composition & method & melting point [°C] \\
\hline
NiS & experiment & 976 \\
Al4SiO8 & experiment & 1850 \\